Researchers measured SrTiO3 and found that its band gap is 3.3 eV.
When Si (Si136, direct) is measured, the band gap is 1.9 eV.
Researchers measured TiO2 (I41/amd, anatase, indirect, approximate) and found that its band gap is 3.2 eV.
Researchers measured GaAs and found that its band gap is 1.5 eV.
When SnO2 (rutile) is measured, the band gap is 3.5 eV.
When GaSb (F-43m, zincblende, 0 K) is measured, the band gap is 0.8 eV.
Researchers measured AlAs (cubic, indirect, 4.2 K) and found that its band gap is 2.2 eV.
Researchers measured PbI2 (approximate) and found that its band gap is 2.4 eV.
Researchers measured MgTe (F-43m, zincblende, direct, low temperature) and found that its band gap is 3.4 eV.
When AlN (P63mc, wurtzite, direct, 0 K) is measured, the band gap is 6.1 eV.
Researchers measured ZnS (F-43m, zincblende, direct) and found that its band gap is 3.8 eV.
When GaAs (direct, E0 critical point, below 5 K) is measured, the band gap is 1.5 eV.
When BN (cubic) is measured, the band gap is 6.1 eV.
When GaN (wurtzite, approximate, from current onsets on cleaved (1-100) surface, scanning tunnelling spectroscopy) is measured, the band gap is 3.4 eV.